composition, source, unit cell
U4O9 (I-43d), measured, a = 21.76 Å
"Zr (P6/mmm, ω, metastable, recovered from high pressure, 298 K)", measured, "a = 5.04 Å, c = 3.11 Å"
P3N3Br6 (cyclic trimer), measured, "a = 14.43 Å, b = 13.36 Å, c = 6.63 Å"
"KHoO2 (R-3m, powder, α-NaFeO2 type)", measured, "a = 3.45 Å, c = 18.57 Å"
"CaO (powder, cubic, phase in biochar gasified at 600 C)", measured, a = 4.81 Å
"Bi25CoO40 (I23, powder, gamma-Bi2O3 type (bcc), oxygen content nominal, 40-delta with delta undetermined)", measured, a = 10.21 Å
EuGe (CrB type), measured, b = 11.21 Å
"Cs2O (R-3m, anti-CdCl2 type)", measured, "a = 4.25 Å, c = 18.97 Å"
ZnIn2S4 (polytype III), measured, c = 36.95 Å
CuSO4(H2O)5 (chalcanthite), measured, "a = 6.11 Å, b = 10.67 Å, c = 5.95 Å"
K2PaF7, measured, "a = 13.96 Å, b = 6.74 Å, c = 8.14 Å"
GaAs, measured, a = 5.65 Å
Pb5Bi12Se23 (monoclinic), measured, c = 21.54 Å
"CsHS (Pm-3m, cubic B2)", measured, a = 4.3 Å
Fe(OH)2, measured, "a = 3.26 Å, c = 4.6 Å"
"La1.85Sr0.15Cu0.7Ni0.3O4 (I4/mmm, tetragonal K2NiF4 type, 298 K)", measured, "a = 3.8 Å, c = 13.05 Å"